Reported measurements

Experiments find that Mg48Si34O85(OH)62 (antigorite, natural sample A, slight iron content, 298 K) has a formation enthalpy of -70942 kJ/mol.
Experiment gives Na2SiO3 (Cmc21, orthorhombic, 298 K) a formation enthalpy of -1561.5 kJ/mol.